Laboratory data

Measurements on K2Zn(CN)4 (yellow light) yield a refractive index of 1.4115. By experiment, one obtains for AlBeSiO4(OH) (at 589 nm, euclase, least principal value) a refractive index of 1.652. Measurements on UO2(NO3)2(H2O)6 (at 589 nm) yield a refractive index of 1.49. Measurements on BaAl2(PO4)2(OH)2 (at 589 nm, jagowerite, least principal value) yield a refractive index of 1.672. By experiment, one obtains for LaBGeO5 (at 1152.4 nm, undoped, in the basal plane, 296 K) a refractive index of 1.8012. Measurements on BaAl2O4(H2O)6 (at 589 nm, slight excess of Ba, greatest principal value) yield a refractive index of 1.54. By experiment, one obtains for Si (cubic, at 1-10 um, 300 K) a refractive index of 3.4. By experiment, one obtains for MgCO3 (R-3c, at 589 nm, magnesite, along c) a refractive index of 1.51. Measurements on C (Fd-3m, at 687 nm, diamond) yield a refractive index of 2.4076. Measurements on Al2O3 (at 68446 nm, sapphire, along c) yield a refractive index of 3.5746. By experiment, one obtains for Ge (mean over 2-12 um transparency range) a refractive index of 4. Measurements on Nb0.1Mo0.9 (Im-3m, at 715 nm, bcc) yield a refractive index of 4.1. By experiment, one obtains for ZnTe (extrapolated to infinite wavelength) a refractive index of 2.698. Measurements on ZnO (hexagonal, anisotropic) yield a refractive index of 2.02. By experiment, one obtains for CaAl2Si7O18(H2O)7 (Fmmm, at 589 nm, stellerite, middle principal value) a refractive index of 1.496. Measurements on (NH4)4Ce(SO4)4 (at 589 nm, greatest principal value) yield a refractive index of 1.603. Measurements on LiInSe2 (at 10000 nm, as-grown crystal, n_Z, greatest principal value) yield a refractive index of 2.2566. By experiment, one obtains for CaSO4(H2O)2 (at 589 nm, gypsum, typical value, least principal value) a refractive index of 1.52. By experiment, one obtains for Si (at 9200-11800 nm) a refractive index of 3.4. By experiment, one obtains for K2La(NO3)5(H2O)2 (at 400.5 nm, least principal value) a refractive index of 1.5201. By experiment, one obtains for Mg3Si2O5(OH)4 (at 589 nm, chrysotile, along fibre axis, asbestos fibres, greatest principal value) a refractive index of 1.559. By experiment, one obtains for KH2PO4 (long-wavelength electronic limit n_inf, extrapolated, in the basal plane) a refractive index of 1.502. By experiment, one obtains for MgCl2(H2O)6 (at 589 nm, bischofite, least principal value) a refractive index of 1.498. By experiment, one obtains for SrWO4 (I41/a, at 632.8 nm, scheelite, in the basal plane) a refractive index of 1.8897.